Measured properties

formula	refractive index (experimental)
Fe2O3 (R-3c, at 759 nm, hematite, in the basal plane)	2.9
KAl2(AlSi3O10)(OH)2 (at 589 nm, muscovite, natural, 1.37% Fe2O3, greatest principal value)	1.595
Al2O3 (at 1060 nm, solid, void-free, 300 K)	1.75
SiO2 (amorphous, at 3500 nm, 300 K)	1.406
LiIO3 (long-wavelength electronic limit n_inf, extrapolated, along c)	1.711
ZnO (at 600 nm, along c)	2.01
Ca3Al2(OH)12 (at 589 nm, isometric)	1.605
HAl(UO2)4(AsO4)4(H2O)40 (at 589 nm, arsenuranospathite)	1.538
Ca4Al2O7(SiO2)(H2O)12 (at 589 nm, hexagonal, in the basal plane)	1.538
Ca5Si6O16(OH)2(H2O)4 (C2221, at 589 nm, tobermorite, natural, biaxial positive, least principal value)	1.57
SiC (hexagonal, 300 K)	2.63
TiO2 (I41/amd, anatase)	2.52
CaAl12O19 (at 589 nm, hexagonal, very little SiO2, TiO2 and Fe2O3 impurity, in the basal plane)	1.757
K2S2O8 (triclinic, anisotropic crystal)	1.4669
Al2O3 (R-3c, at 5000 nm, sapphire, in the basal plane)	1.62
CsF (298 K)	1.4718
Al2O3 (at 700 nm, ruby, Cr-doped (ruby), along c)	1.7555
BaPd(OH)4(H2O) (orthorhombic, middle principal value)	1.698
YAlO3 (Pnma, orthorhombic, at laser wavelength, 1064-1080 nm, least principal value)	1.929
AgI (at 589 nm, iodyrite, hexagonal, least principal value)	2.21
KBr (at 10000 nm)	1.5242
RbPu2Cl7 (at 589 nm)	1.8
Ca3Si6O15(H2O)6 (at 589 nm, okenite, greatest principal value)	1.541
NaBF4 (Cmcm, at 589 nm, orthorhombic, middle principal value)	1.3012
TeO2 (Pbca, at 671 nm, tellurite, greatest principal value)	2.35
CuUO4(H2O)2 (at 589 nm, least principal value)	1.765
CuSO4(H2O)5 (at 589 nm, chalcanthite, least principal value)	1.514
BaF2 (film, representative value for 1-8 um)	1.46
Al2O3 (R-3c, at 630 nm, α)	1.76
CaSO4 (anhydrite, listed as extraordinary, greatest principal value)	1.622
Mg3B7O13Cl (at 589 nm, boracite, orthorhombic, least principal value)	1.66
Rb2In(OH)5(H2O) (at 589 nm, greatest principal value)	1.573